Laboratory data

- Al (polycrystal, hard drawn, in tension): Young's modulus (experimental) 69 GPa
- Be (293 K): Young's modulus (experimental) 289 GPa
- Rh: Young's modulus (experimental) 379 GPa
- LiNbO3 (1/s11E, constant field, along a): Young's modulus (experimental) 173 GPa
- SiC (ceramic, sintered, density 3.15 g/cm3, 1260 K): Young's modulus (experimental) 400 GPa
- Cu (75 K): Young's modulus (experimental) 117 GPa
- Si0.11Ge0.89 (film, polycrystalline film 40 nm thick): Young's modulus (experimental) 130 GPa
- SiO2 (amorphous, silica glass, drawn fiber): Young's modulus (experimental) 74 GPa
- Al (Fm-3m, fcc): Young's modulus (experimental) 69 GPa
- C (Fd-3m, film, diamond, polycrystalline CVD diamond): Young's modulus (experimental) 1050 GPa
- ZrBe13 (cubic, 1644 K): Young's modulus (experimental) 138 GPa
- KPb2Cl5 (P21/c, E2, along axis 2, approximate): Young's modulus (experimental) 25 GPa
- AlN (P63mc, ceramic, wurtzite, hot-pressed, 298 K): Young's modulus (experimental) 343 GPa
- Cu (polycrystal, commercial sheet): Young's modulus (experimental) 119 GPa
- SiC (F-43m, film, 3C, epitaxial on Si(100), at 50 nm indentation depth, 298 K): Young's modulus (experimental) 395 GPa
- Pu: Young's modulus (experimental) 99 GPa
- Ag ((100) face, in-plane modulus, from elastic compliances, along [100]): Young's modulus (experimental) 44 GPa
- SiC (P63mc, 4H, along [1-100]): Young's modulus (experimental) 503 GPa
- Au (microscale structure): Young's modulus (experimental) 70 GPa
- K (Im-3m, bcc): Young's modulus (experimental) 3.5 GPa
- MoS2 (film, suspended bilayer, in the basal plane): Young's modulus (experimental) 200 GPa
- Al2O3 (R-3c, sapphire, c-axis orientation of 45 degrees): Young's modulus (experimental) 352 GPa
- Ti3SiC2 (approximate value): Young's modulus (experimental) 320 GPa
- Co: Young's modulus (experimental) 209 GPa
- Ni (fcc): Young's modulus (experimental) 215 GPa
- Al (298 K): Young's modulus (experimental) 68 GPa
- AlN (ceramic, 99.8% purity): Young's modulus (experimental) 310 GPa
- Ti (film, 600 nm thick, DC sputtered): Young's modulus (experimental) 128 GPa
- Si (low-temperature limit): Young's modulus (experimental) 163 GPa
- BN (ceramic, along c, 573 K): Young's modulus (experimental) 24 GPa
- ZrO2 (ceramic): Young's modulus (experimental) 142 GPa
- Al2O3 (ceramic, >99% alumina, 293 K): Young's modulus (experimental) 401 GPa